compound, source, defect level below the conduction band [meV]
"GaP (donor, O on P site, low temperature, 1s(A1)-2p± line plus effective-mass 2p± binding energy, for O)", measured, 898
"CdS (donor, for Cl)", measured, 33
"SiC (F-43m, film, 3C, donor, substitutional N, approximate value, for N)", measured, 54
"GaAs (donor, V site, for Se)", measured, 5.8